[measured] ZnSe (Zn- and Se-saturated, for Zn, 1033 to 1423 K): activation energy of diffusion = 3 eV
[measured] YBa2Cu3O6.4 (powder, water vapour uptake at 2.3 kPa, mean of three weight gains, accompanied by structural change, for OH, 404 to 446 K): activation energy of diffusion = 0.51 eV
[measured] Ge (intrinsic diffusion, for As): activation energy of diffusion = 2.71 eV
[measured] Pb (for Ag): activation energy of diffusion = 0.663 eV
[measured] GaAs (As self-diffusion, for As): activation energy of diffusion = 3.2 eV
[measured] Si (interstitial solute, for Li): activation energy of diffusion = 0.66 eV
[measured] SiO2 (tritium, for H, 473 to 1073 K): activation energy of diffusion = 1.83 eV
[measured] Ni (polycrystal, within the grain (volume diffusion), for Ni): activation energy of diffusion = 2.8534 eV